Experiments find that ZrO2 has a linear thermal expansion coefficient of 8.64 10⁻⁶/K.

Experiment gives CsF (Fm-3m, rock-salt, 10 K) a linear thermal expansion coefficient of 0.25 10⁻⁶/K.

Experiment gives Ca2Al2FeSi3O12(OH) (epidote, in (010) plane, 81.1 deg from c, along principal axis III, 298 K) a linear thermal expansion coefficient of 2.93 10⁻⁶/K.

Experiments find that Sn (tetragonal, in the basal plane, 293 K) has a linear thermal expansion coefficient of 15.5 10⁻⁶/K.

Experiment gives ZrB2 (mean coefficient) a linear thermal expansion coefficient of 8 10⁻⁶/K.

Experiments find that LiAlSiO4 (ceramic, β-eucryptite, sample Li5-1, 298 to 873 K) has a linear thermal expansion coefficient of -9.07 10⁻⁶/K.

Experiments find that Cr2Mo3O12 (monoclinic, along b, 298 to 723 K) has a linear thermal expansion coefficient of 9.12 10⁻⁶/K.

Experiment gives BeO (1873 K) a linear thermal expansion coefficient of 10.6 10⁻⁶/K.

Experiments find that LaCrO3 (ceramic, perovskite, 298 to 1273 K) has a linear thermal expansion coefficient of 9.7 10⁻⁶/K.

Experiments find that ZnS (cubic, 300 K) has a linear thermal expansion coefficient of 6.8 10⁻⁶/K.

Experiments find that Sn (173 K) has a linear thermal expansion coefficient of 18.1 10⁻⁶/K.

Experiment gives AlN (P63mc, wurtzite, along c, 700 K) a linear thermal expansion coefficient of 4.22 10⁻⁶/K.

Experiments find that Al2O3 (ceramic, typical matrix material value) has a linear thermal expansion coefficient of 8 10⁻⁶/K.

Experiment gives BiB3O6 (along b, 173 to 573 K) a linear thermal expansion coefficient of 53.7 10⁻⁶/K.

Experiments find that Hf (P63/mmc, α (hcp), isotropic average, 273 to 873 K) has a linear thermal expansion coefficient of 5.9 10⁻⁶/K.

Experiments find that Be (along c, 113 to 133 K) has a linear thermal expansion coefficient of 1.57 10⁻⁶/K.

Experiments find that MgO (ceramic, periclase, 298 K) has a linear thermal expansion coefficient of 11 10⁻⁶/K.

Experiment gives Th (induction melted, 298 K) a linear thermal expansion coefficient of 12.5 10⁻⁶/K.

Experiments find that Cr0.944Fe0.056 (film, electrodeposited, 6% Fe taken as weight percent, 293 to 473 K) has a linear thermal expansion coefficient of 8.8 10⁻⁶/K.

Experiment gives Zr (P63/mmc, polycrystal, hcp, 295 K) a linear thermal expansion coefficient of 5.9 10⁻⁶/K.

Experiments find that La5Si3 (293 to 593 K) has a linear thermal expansion coefficient of 8.8 10⁻⁶/K.

Experiment gives NaAlSi3O8 (albite, along normal to (010), 298 K) a linear thermal expansion coefficient of 3.6 10⁻⁶/K.

Experiment gives KAlSi3O8 (adularia, along principal axis 2) a linear thermal expansion coefficient of -2 10⁻⁶/K.

Experiments find that Ir (fcc, 290 to 373 K) has a linear thermal expansion coefficient of 6.58 10⁻⁶/K.

Experiment gives BN (F-43m, cubic) a linear thermal expansion coefficient of 2.1 10⁻⁶/K.

Experiments find that C (graphite, 1500 K) has a linear thermal expansion coefficient of 9.3 10⁻⁶/K.

Experiments find that Fe (cubic, 298 K) has a linear thermal expansion coefficient of 12 10⁻⁶/K.

Experiments find that Rb (bcc, 298 K) has a linear thermal expansion coefficient of 90 10⁻⁶/K.

Experiment gives Hg (solid, along c, 85 to 194 K) a linear thermal expansion coefficient of 47 10⁻⁶/K.

Experiments find that Ni0.47Cu0.53 (constantan, composition converted from weight percent) has a linear thermal expansion coefficient of 14 10⁻⁶/K.

Experiments find that AlN (P63mc, ceramic, wurtzite, hot-pressed, 300 to 1623 K) has a linear thermal expansion coefficient of 6.09 10⁻⁶/K.

Experiment gives W (Im-3m, bcc, 298 to 2773 K) a linear thermal expansion coefficient of 5.86 10⁻⁶/K.